Reported measurements

[lab-measured] CaO (8.75% porosity, 373 K): thermal conductivity = 13.9 W/(m K)